Experimental results

compound	refractive index (experimental)
CsI (at 550 nm, Tl-doped)	1.79
CsMnF3 (mean index, 298 K)	1.527